Experimental results

In the laboratory, Ce0.1Co4Sb12 (skutterudite, nominal composition, measured void occupancy 4.7%, calorimetric) shows a Debye temperature of 283 K.
According to lab measurements, Cd (room temperature fit, calorimetric, 298 K) has a Debye temperature of 172 K.
According to lab measurements, Ag (from experimental elastic constants, elastic) has a Debye temperature of 214 K.
In the laboratory, Dy shows a Debye temperature of 186 K.
According to lab measurements, CdGeAs2 (tetragonal) has a Debye temperature of 253 K.
In the laboratory, Tb (α', calorimetric, 0 K) shows a Debye temperature of 169.6 K.
In the laboratory, Ge (diamond, mean value) shows a Debye temperature of 360 K.
In the laboratory, C (diamond, mostly from low-temperature calorimetry) shows a Debye temperature of 2230 K.
According to lab measurements, Ge has a Debye temperature of 390 K.
According to lab measurements, Cr (Im-3m, bcc, approximate, calorimetric) has a Debye temperature of 485 K.
According to lab measurements, Pd has a Debye temperature of 274 K.
According to lab measurements, LaCl3 (from heat capacity below 20 K, uncertainty 8 K, calorimetric) has a Debye temperature of 119 K.
In the laboratory, MgO (elastic) shows a Debye temperature of 934 K.
In the laboratory, Na (Im-3m, bcc, from data between half the Debye temperature and the Debye temperature, calorimetric) shows a Debye temperature of 160 K.
According to lab measurements, Co2SiO4 (elastic, 700 K) has a Debye temperature of 538 K.
In the laboratory, Ir (fcc) shows a Debye temperature of 430 K.
According to lab measurements, Re (298 K) has a Debye temperature of 275 K.
According to lab measurements, Pb (bulk value, listed beside LEED surface values) has a Debye temperature of 90 K.
According to lab measurements, Rh has a Debye temperature of 480 K.
According to lab measurements, K (Im-3m, bcc) has a Debye temperature of 90 K.
According to lab measurements, NaBr (from measured elastic constants, elastic) has a Debye temperature of 224 K.
According to lab measurements, Bi (Debye fit to heat capacity where Cv is about half the Dulong-Petit value, calorimetric) has a Debye temperature of 120 K.
In the laboratory, Al2O3 (elastic, 298 K) shows a Debye temperature of 1035 K.
According to lab measurements, Si has a Debye temperature of 660 K.